Measured properties

formula	work function (experimental) [eV]
W (Richardson constant 60 A/cm2K2)	4.5
Sr (zero-temperature intercept of linear fit in T)	2.3
Ag (polycrystal)	4.34
Si ((111) face, 7x7 reconstructed clean surface)	4.6
Ir ((100) face, reconstructed (5x1) surface)	6
TiB2 (probably effective work function, type uncertain)	3.95
Ru (polycrystal)	4.6
BaO (film, oxide coating)	0.99
Ge (value at 0 K)	4.8
Zn (polycrystal or average over low-index faces)	4.33
Ni ((111) face, clean surface)	5.36
In2Se3 (isolated thin layered sample)	4.3